Experimental results

Measurements on Pb0.92La0.08(Zr0.65Ti0.35)0.98O3 (ceramic, poled ceramic) yield a piezoelectric coefficient d33 of 682 pC/N.

Measurements on PbNb2O6 (ceramic, thickness mode) yield a piezoelectric coefficient d33 of 85 pC/N.

Measurements on PbNb2O6 (ceramic, poled piezoelectric ceramic) yield a piezoelectric coefficient d33 of 80 pC/N.

Measurements on Pb0.95Sr0.05Zr0.52Ti0.44Ni0.04O3 (ceramic) yield a piezoelectric coefficient d33 of 200 pC/N.

Measurements on BaTiO3 (ceramic, tetragonal perovskite, polarized ceramic, 298 K) yield a piezoelectric coefficient d33 of 133 pC/N.

Measurements on PbTiO3 yield a piezoelectric coefficient d33 of 83.7 pC/N.

Measurements on Ba0.9Bi0.05Na0.05TiO3 (ceramic) yield a piezoelectric coefficient d33 of 58 pC/N.

By experiment, one obtains for PbNi0.1667Nb0.3333Ti0.345Zr0.155O3 (ceramic, reported in pm/V) a piezoelectric coefficient d33 of 1100 pC/N.

By experiment, one obtains for CaBi4Ti4O15 (ceramic, bismuth layer (Aurivillius), Mn-modified, 298 K) a piezoelectric coefficient d33 of 14 pC/N.

By experiment, one obtains for PbNb2O6 (parallel to polarization) a piezoelectric coefficient d33 of 80 pC/N.

Measurements on Ca0.9K0.05Ce0.05Bi2Nb2O9 yield a piezoelectric coefficient d33 of 16 pC/N.

By experiment, one obtains for AlN (bulk) a piezoelectric coefficient d33 of 5.6 pC/N.

By experiment, one obtains for PbTi0.4116Zr0.5684Cd0.01W0.01O3 (ceramic, poled) a piezoelectric coefficient d33 of 210 pC/N.

By experiment, one obtains for BaTiO3 (orthorhombic, engineered domain configuration, [111]c poled, field-induced orthorhombic phase above 10 kV/cm, along [111], 298 K) a piezoelectric coefficient d33 of 295 pC/N.

By experiment, one obtains for Na0.5K0.5NbO3 (ceramic, hot pressed, ~99% dense, approximate value) a piezoelectric coefficient d33 of 160 pC/N.

Measurements on Ba0.95Ca0.05Ti0.92Zr0.08O3 (ceramic) yield a piezoelectric coefficient d33 of 365 pC/N.

By experiment, one obtains for Na0.49Bi0.49Ba0.02TiO3 (rhombohedral perovskite, poled, maximum over poling field, pseudocubic axes, along [111], 298 K) a piezoelectric coefficient d33 of 30 pC/N.

By experiment, one obtains for Ag3AsS3 (R3c, proustite) a piezoelectric coefficient d33 of 30 pC/N.

Measurements on Sr2Bi4Ti5O18 (ceramic, five-layered Aurivillius, sintered at 1100 C, 645 nm average grain size) yield a piezoelectric coefficient d33 of 22 pC/N.

Measurements on K0.95Li0.05Ta0.31Nb0.69O3 (approximate value, poled along [001]) yield a piezoelectric coefficient d33 of 400 pC/N.

Measurements on K0.5Na0.5NbO3 (ceramic, 96.2% dense, pressureless sintered) yield a piezoelectric coefficient d33 of 97 pC/N.

Measurements on Na0.5K0.5NbO3 (ceramic, orthorhombic perovskite, hot pressed, poled) yield a piezoelectric coefficient d33 of 160 pC/N.

By experiment, one obtains for Ba0.95Ca0.05Ti0.95Zr0.05O3 (ceramic, mixed orthorhombic and tetragonal) a piezoelectric coefficient d33 of 296 pC/N.

Measurements on Mg0.393Nb0.25Al0.357N (film) yield a piezoelectric coefficient d33 of 22 pC/N.

By experiment, one obtains for Bi0.5K0.5TiO3 (ceramic, with excess bismuth oxide as sintering aid) a piezoelectric coefficient d33 of 101 pC/N.

By experiment, one obtains for AlN (P63mc, wurtzite) a piezoelectric coefficient d33 of 6.5 pC/N.

By experiment, one obtains for BaTiO3 (ceramic) a piezoelectric coefficient d33 of 160 pC/N.

Measurements on BiFeO3 (ceramic, doped with 0.25 at.% Co and 0.25 at.% Ti) yield a piezoelectric coefficient d33 of 40 pC/N.

Measurements on BeO (P63mc, wurtzite) yield a piezoelectric coefficient d33 of 0.24 pC/N.

Measurements on K0.25Na0.75NbO3 (orthorhombic, pseudocubic direction, poled, partly depolarised, along [110], 298 K) yield a piezoelectric coefficient d33 of 70 pC/N.

By experiment, one obtains for BaTiO3 (ceramic, perovskite, approximate value, undoped ceramic) a piezoelectric coefficient d33 of 190 pC/N.

Measurements on AlN (film) yield a piezoelectric coefficient d33 of 6 pC/N.